Forbidden gap
- Cs2ZnGe3Te8: 1.07 eV
- Tl2GeTe5: 0.17 eV